Values from experiment

AlSb (vacuum-cleaved surface, with Au, 77 K) | experimental | Schottky barrier for holes 0.59 eV